Measured properties

Researchers measured MgF2 (P42/mnm, polycrystal, rutile, 298 K) and found that its transverse speed of sound is 4.2 km/s.

Researchers measured CdGeO3 (polycrystal, garnet, sample density 6.50 g/cm3) and found that its transverse speed of sound is 3 km/s.